Sn by measurement -> Debye temperature 195 K
Sb (fit where Cv is about half the Dulong-Petit value, calorimetric) by measurement -> Debye temperature 200 K